Experimental results

compound, source, thermal conductivity [W/(m K)]
"C (Fd-3m, diamond, type IIa, insulator, 200 K)", measured, 4000
"ZrSiO4 (zircon, 0% porosity, 673 K)", measured, 5.02
"Zr0.5Hf0.5Ni0.5Pd0.5Sn0.99Sb0.01 (F-43m, half-Heusler, Sb-doped, total, 298 K)", measured, 3.1
"N2 (solid, 10 K)", measured, 1.7
Au (1200 K), measured, 255
"Sn (along a, 298 K)", measured, 74
"SiC (ceramic, dense, fine-grained, typical value, 298 K)", measured, 110
"Ce (solid at the melting point, 1072 K)", measured, 21
"Ni0.792Fe0.208 (nominal binary alloy, composition converted from weight %, 293 K)", measured, 32.5
"Cu2Se (Fm-3m, β, lattice part, approximate, 1000 K)", measured, 0.5
"Fe2O3 (polycrystal, haematite, 298 K)", measured, 11.3
Cd (300 K), measured, 100.42
"Y3Al5O12 (Ia-3d, garnet, Cr4+ doped laser material, 298 K)", measured, 10
Mg (approximate value), measured, 150
"SiC (ceramic, α, sintered, 873 K)", measured, 50
"KNO3 (sample pressed at 8000 atm, 273 K)", measured, 2.1
"Al6Si2O13 (ceramic, 373 K)", measured, 6
"Zr (P63/mmc, α, 300 K)", measured, 22.7
"SiO2 (amorphous, 298 K)", measured, 1.3
"Co (solid at melting point, 1766 K)", measured, 45
"Al2O3 (ceramic, 99.5% pure, 373 K)", measured, 25.9
"Al2SiO5 (Pnma, sillimanite, dense, approximate)", measured, 9.1
Cr (150 K), measured, 129
Pt (293 K), measured, 70.8